Laboratory data

Measurements on BeO (packaging-grade ceramic, 298 K) yield a thermal conductivity of 240 W/(m K).
By experiment, one obtains for Si3N4 (ceramic, fully dense, sintered with 5 mol% MgO + 4 mol% Y2O3) a thermal conductivity of 86 W/(m K).
By experiment, one obtains for In2Se3 (α1, hexagonal, lattice part, 300 K) a thermal conductivity of 1.1 W/(m K).
By experiment, one obtains for H2O (ice, 148 K) a thermal conductivity of 3.9 W/(m K).
By experiment, one obtains for Bi a thermal conductivity of 7.1 W/(m K).
By experiment, one obtains for Ni0.889Cr0.111 (90 Ni, 10 Cr, taken as weight percent, 293 K) a thermal conductivity of 17 W/(m K).
Measurements on (Ca2CoO3.34)0.614CoO2 (polycrystal, Ca3Co4O9 (Co349) misfit-layered, 300 K) yield a thermal conductivity of 0.98 W/(m K).
Measurements on ZrB2 (ceramic, hot pressed, grain size 5.5 um, corrected to full density, 2273 K) yield a thermal conductivity of 66 W/(m K).